Researchers measured BaCl2 (anhydrous, 293 K) and found that its static permittivity is 11.4.
Researchers measured Na2MoO4 (ceramic, microwave, 13.394 GHz) and found that its static permittivity is 4.1.
Researchers measured (La(Mg0.5Ti0.5)O3)0.1(CaTiO3)0.9 (ceramic, at 4.3 GHz) and found that its static permittivity is 102.2.
When Pb(Zr0.4Ti0.6)O3 (film, at zero field, epitaxial film with some a-domains, along c) is measured, the static permittivity is 170.
Researchers measured Bi1.5ZnTa1.5O7 (ceramic, cubic, microwave frequency) and found that its static permittivity is 64.
When C (film, diamond, CVD film on metal, approximate, at 1 MHz and 35 GHz) is measured, the static permittivity is 6.
Researchers measured Ca0.7La0.15Nd0.15Ti0.7Al0.3O3 (ceramic, at 8 GHz) and found that its static permittivity is 41.5.
Researchers measured Al2O3 (R-3c, corundum, synthetic ruby, Cr-doped, along c, 298 K) and found that its static permittivity is 11.